Experimental results

## Si3N4 (ceramic, commercial dense grade, 298 to 1073 K)
Measured results
linear thermal expansion coefficient: 3.4 10⁻⁶/K

## Al2O3 (ceramic, typical insulator ceramic)
Measured results
linear thermal expansion coefficient: 8 10⁻⁶/K

## Nb (293 to 473 K)
Measured results
linear thermal expansion coefficient: 7.4 10⁻⁶/K

## Al2O3 (2000 K)
Measured results
linear thermal expansion coefficient: 11.37 10⁻⁶/K

## SiC (polycrystal, approximate)
Measured results
linear thermal expansion coefficient: 3.7 10⁻⁶/K

## Ti3Si0.25Ge0.75C2 (along a)
Measured results
linear thermal expansion coefficient: 8.8 10⁻⁶/K

## Al (Fm-3m, fcc, 99.97% purity, 273 to 373 K)
Measured results
linear thermal expansion coefficient: 23.6 10⁻⁶/K

## Zr (P63/mmc, hcp, along a, 523 K)
Measured results
linear thermal expansion coefficient: 5.69 10⁻⁶/K